Reported measurements

compound	resistivity (experimental) [μΩ cm]
YBa2Cu4O8 (along c, 300 K)	10000
Ti (Im-3m, β, body-centered cubic, 1173 K)	157.6
Ni (bulk)	7.2
Al (293 K)	2.88
Pd (400 K)	14.48
Zr (573.2 K)	87.7
YB4 (as-grown, along c, 298 K)	31.3
NiTi (austenite)	60